formula, source, refractive index
"AgBr (at 589 nm, bromargyrite)", experimental, 2.252
"Nb0.1Mo0.9 (Im-3m, at 715 nm, bcc)", experimental, 4.1
"U(PO4)(OH)(H2O)0.4 (at 589 nm, lermontovite, middle principal value)", experimental, 1.707
GaAs (cubic -43m), experimental, 3.6
"Mg3F2SiO4 (at 589 nm, least principal value)", experimental, 1.561
"InP (F-43m, zincblende, about 540-590 nm where possible)", experimental, 3.45
"NaAl11O17 (at 589 nm, β-alumina, along c)", experimental, 1.635
"Be3Al2Si6O18 (at 589 nm, beryl, approximate value, along c)", experimental, 1.575